When DyNi2B2C (simple collinear spin structure) is measured, the magnetic order is antiferromagnetic.
Researchers measured TbAs (cubic) and found that its magnetic order is antiferromagnetic.